Measured properties

Experiments find that Lu (along b, 298 K) has a thermal conductivity of 0.14 W/(cm K). Experiments find that Os (P63/mmc, hcp, 273 to 373 K) has a thermal conductivity of 0.87 W/(cm K). Experiment gives SiC (F-43m, polycrystal, β, CVD, grain size about 0.05 um, approximate value, 1273 K) a thermal conductivity of 0.1 W/(cm K). Experiment gives Pd (Fm-3m, fcc, 298 K) a thermal conductivity of 0.728 W/(cm K). Experiment gives Rh (573 K) a thermal conductivity of 1.4 W/(cm K). Experiments find that GaAs (lattice part, 300 K) has a thermal conductivity of 0.455 W/(cm K). Experiments find that Mo (500 K) has a thermal conductivity of 1.3 W/(cm K). Experiments find that GaAs (300 K) has a thermal conductivity of 0.46 W/(cm K). Experiment gives BeO (ceramic, 99% purity) a thermal conductivity of 2.4 W/(cm K). Experiments find that VC (heat-soaked at 1913 C before test, 1844.3 K) has a thermal conductivity of 0.301 W/(cm K). Experiment gives Tb (P63/mmc, hcp, 300 K) a thermal conductivity of 0.11 W/(cm K). Experiment gives BeAl2O4 (alexandrite, 300 K) a thermal conductivity of 0.23 W/(cm K).